Laboratory data

Ti3Si0.5Ge0.5C2 (polycrystal) | measured | Vickers hardness 2.5 GPa
Si3N4 (ceramic, hot pressed) | measured | Vickers hardness 16 GPa
Ga2O3 (C2/m, (001) face, β) | measured | Vickers hardness 10.3 GPa
Ce | measured | Vickers hardness 0.27 GPa
WC (fused) | measured | Vickers hardness 22.1 GPa
Ge25Se75 (amorphous) | measured | Vickers hardness 1.9 GPa
TiO2 (298 K) | measured | Vickers hardness 10 GPa
SiC (ceramic) | measured | Vickers hardness 24 GPa
Ti2AlC (ceramic, approximate, fully dense) | measured | Vickers hardness 6 GPa
(ZrO2)0.972(Y2O3)0.028 (ceramic, tetragonal, 99.6% dense, sintered at 1500 C, minor cubic phase) | measured | Vickers hardness 14.4 GPa
(ZrO2)0.97(Y2O3)0.03 (ceramic, tetragonal, hot isostatically pressed 3Y-TZP) | measured | Vickers hardness 14 GPa
ZrO2 (ceramic) | measured | Vickers hardness 15 GPa
SiO2 (amorphous, optical fibre glass) | measured | Vickers hardness 6.654 GPa
WC (polycrystal, 50 N load, binder-free, sintered at 1550 K, 180 nm grains) | measured | Vickers hardness 16.8 GPa
Al2O3 (ceramic, sintered, specific gravity 3.6-3.7) | measured | Vickers hardness 25 GPa
AlN (ceramic) | measured | Vickers hardness 11 GPa
Si3N4 (P63, polycrystal, β) | measured | Vickers hardness 16 GPa
C (Fd-3m, polycrystal, diamond, CVD diamond, 293 K) | measured | Vickers hardness 81 GPa
Cu3SbSe4 (298 K) | measured | Vickers hardness 2 GPa
WNbMoTa (bcc, as-cast, near-equiatomic) | measured | Vickers hardness 4.455 GPa
Ti2AlC (polycrystal, spark plasma sintered, 98.6% dense, 298 K) | measured | Vickers hardness 4.3 GPa
KCl (forged single crystal, 298 K) | measured | Vickers hardness 0.15 GPa
LaB6 | measured | Vickers hardness 24.8 GPa
TiB2 (P6/mmm, C32, 50 g load) | measured | Vickers hardness 33.3 GPa
Si3N4 (ceramic, gas pressure sintered with alumina and yttria additives, virtually pore-free, 298 K) | measured | Vickers hardness 14.3 GPa
ZrO2 (ceramic, tetragonal, 293 K) | measured | Vickers hardness 12 GPa
Ti5Si3 | measured | Vickers hardness 9.68 GPa
LiF (ceramic, transparent ceramic) | measured | Vickers hardness 1.36 GPa
Al23O27N5 (ceramic, γ-AlON (spinel), HV10, hot pressed at 1800 C, 0.5 wt% Y2O3 additive, 3.68 g/cm3) | measured | Vickers hardness 14.67 GPa
Fe83B17 (amorphous, Meyer hardness, 1.08 HV, load about 2 N) | measured | Vickers hardness 10.044 GPa
Ti2SC (polycrystal, average over 2 to 300 N, hot-pressed, about 6 vol% anatase impurity) | measured | Vickers hardness 8 GPa
SiC (ceramic, 2.2 wt% Al4C3 additive, hot pressed 2100 C, mixed polytypes) | measured | Vickers hardness 23.9 GPa